formula, source, unit cell
Tl2Ba2CaCu2O8 (2212), experimental, "a = 3.85 Å, c = 29.31 Å"
"HfSiO4 (I41/amd, zircon type (hafnon), synthetic)", experimental, c = 5.97 Å
"SrTiO3 (film, perovskite)", experimental, a = 3.92 Å
"C (graphite β, rhombohedral, 298 K)", experimental, "a = 2.46 Å, c = 10.06 Å"
Ag0.5Pb3Sb0.5Te4 (cubic), experimental, a = 6.42 Å
"NiSb2 (marcasite, 298 K)", experimental, b = 6.32 Å
"In4Te3 (orthorhombic, In4Se3 type)", experimental, "a = 15.63 Å, b = 12.76 Å, c = 4.44 Å"
Ba2ScO3CoP (powder), experimental, "a = 4.1 Å, c = 16.5 Å"
"Cu4Ga (Fm-3m, A1)", experimental, a = 3.67 Å
"Eu2SnS4 (orthorhombic, smaller reported cell)", experimental, "a = 11.19 Å, b = 8.77 Å, c = 7.54 Å"
"Na (Im-3m, bcc, 293 K)", experimental, a = 4.28 Å
"Sr2Bi4Ti5O18 (Aurivillius, m = 5)", experimental, "a = 5.46 Å, b = 5.46 Å, c = 48.85 Å"
"Mn (cubic, room-temperature phase, 293 K)", experimental, a = 8.91 Å
"CuAsSe2 (F-43m, sphalerite, phase below 300 K)", experimental, a = 5.75 Å
"ErBrH0.70 (R-3m, ZrCl type)", experimental, "a = 3.77 Å, c = 28.73 Å"
Co2Si (C37), experimental, "a = 7.1 Å, b = 4.91 Å, c = 3.73 Å"
"FeCr2S4 (Fd-3m, spinel)", experimental, a = 10 Å
"SrUO4 (β, orthorhombic)", experimental, "a = 5.49 Å, b = 7.98 Å, c = 8.13 Å"
AuPb2BiTe2S3 (buckhornite), experimental, c = 9.33 Å
Mo2Re4Se8, experimental, "a = 9.67 Å, c = 10.74 Å"
"CeNd2S4 (I-43d, Th3P4 type)", experimental, a = 8.55 Å
CoP2 (monoclinic), experimental, "a = 5.61 Å, b = 5.59 Å, c = 5.64 Å"
"SmBa2Cu3O6.60 (tetragonal, annealed in vacuum)", experimental, "a = 3.88 Å, c = 11.82 Å"
Bi4O7, experimental, "a = 6.73 Å, b = 7 Å, c = 7.8 Å"
Li2HgGeSe4 (orthorhombic), experimental, "a = 14.15 Å, b = 8.26 Å, c = 6.69 Å"
"SiC (21R (ccchcch stacking), hexagonal axes)", experimental, "a = 3.07 Å, c = 52.78 Å"
NbSe2I2 (monoclinic), experimental, "a = 6.89 Å, c = 7.51 Å"
Ca10(SiO4)(PO4)4(SO4)(OH)2 (hexagonal), experimental, "a = 9.44 Å, c = 6.96 Å"
"MgCa2Si2O7 (P-421m, åkermanite)", experimental, "a = 7.84 Å, c = 5.01 Å"
NaCa2Fe5Si7AlO22(OH)2 (ferro-edenite), experimental, "a = 10 Å, b = 18.22 Å, c = 5.31 Å"
Cr2Sn3Se7 (orthorhombic), experimental, "a = 23.1 Å, b = 3.83 Å, c = 12.54 Å"
CdInS2 (trigonal (α)), experimental, "a = 3.6 Å, c = 6.83 Å"